Laboratory data

compound	Curie temperature (experimental) [K]
Mn5Ge2 (κ)	710
LaFe11.6Si1.4	195
Ni93.5Co0.9W5.05 (polycrystal)	400
MnSi (P213, B20, bulk, helimagnetic ordering)	29.5
Gd2Fe17 (R-3m, rhombohedral)	466
Tb3Co11B4 (P6/mmm)	431
SrRuO3 (film, compressively strained on (001) SrTiO3)	128
MnNiSi0.3Ge0.7	440